As measured, Ba2NaNb5O15 (at 633 nm, orthorhombic, tungsten bronze type, r13) is found to have a Pockels coefficient of 15 pm/V.

As measured, ZnSe (at 546 nm, cubic, r41, low frequency (unclamped)) is found to have a Pockels coefficient of 2 pm/V.

HgS (at 630 nm, trigonal, class 32, r41) was studied experimentally, and its Pockels coefficient equals 1.4 pm/V.

LiNbO3 (at 633 nm, r13, clamped, modulation 1 MHz to 1 THz) was studied experimentally, and its Pockels coefficient equals 8.6 pm/V.

CdS (r13) was studied experimentally, and its Pockels coefficient equals 1.1 pm/V.

As measured, CsH2AsO4 (tetragonal (-42m), r63) is found to have a Pockels coefficient of 18.6 pm/V.

As measured, LiNbO3 (at 500 nm, trigonal, r22) is found to have a Pockels coefficient of 6.6 pm/V.

RbH2AsO4 (at 546 nm, r63, unclamped, 298 K) was studied experimentally, and its Pockels coefficient equals 13 pm/V.

As measured, AgGaSe2 (at 1150 nm, r63, unclamped (low frequency), 298 K) is found to have a Pockels coefficient of 3.9 pm/V.

CdS (at 633 nm, r13, clamped) was studied experimentally, and its Pockels coefficient equals 1.1 pm/V.

As measured, LiNbO3 (at 633 nm, r22, unclamped (low frequency)) is found to have a Pockels coefficient of 7 pm/V.

As measured, LiNbO3 (at 632.8 nm, r33, unclamped, congruent, 298 K) is found to have a Pockels coefficient of 31.4 pm/V.

As measured, LiTaO3 (at 633 nm, r33) is found to have a Pockels coefficient of 31 pm/V.

LiNbO3 (r22) was studied experimentally, and its Pockels coefficient equals 6.6 pm/V.

As measured, SiO2 (quartz, r41) is found to have a Pockels coefficient of 0.1 pm/V.

As measured, Pb0.93La0.07(Zr0.62Ti0.38)0.9825O3 (ceramic, at 546 nm, effective linear coefficient r_c) is found to have a Pockels coefficient of 443 pm/V.